{"formula": "PSBr3 (at 589 nm, 298 K)", "source": "experimental", "refractive index": 1.6}
{"formula": "Al2O3 (R-3c, at 142 nm, corundum, in the basal plane, 298 K)", "source": "experimental", "refractive index": 2.8}
{"formula": "K2Zn(CN)4 (at 589 nm)", "source": "experimental", "refractive index": 1.4}
{"formula": "SiO2 (at 627.8 nm, quartz, absolute index (relative to vacuum), in the basal plane, 578 K)", "source": "experimental", "refractive index": 1.5}